Reported measurements

compound & method & activation energy of diffusion [kcal/mol] \\
\hline
Ag0.954Sb0.046 (for Ag) & experiment & 29.8 \\
Fe0.77Ni0.23 (γ, 0-0.1 wt% C, for C, 1123 to 1373 K) & experiment & 35.38 \\
Fe (fcc, for Ni) & experiment & 66 \\
Bi (for Bi, along c) & experiment & 31 \\
Fe0.79Cr0.21 (for Fe, 1333 to 1523 K) & experiment & 54 \\
Al (for Ag, 644 to 928 K) & experiment & 27.83 \\
Fe (α, for Au) & experiment & 62 \\
TiO2 (P42/mnm, rutile, reduced TiO2-x, at constant oxygen pressure 1.7e-16 atm, for Ti) & experiment & 112 \\
Zr (Im-3m, polycrystal, β, for Be, 1188 to 1573 K) & experiment & 31.1 \\
Ag (infinite dilution, for Hg) & experiment & 38.1 \\
Fe (γ, for Fe) & experiment & 64 \\
Cu (for Zn) & experiment & 46 \\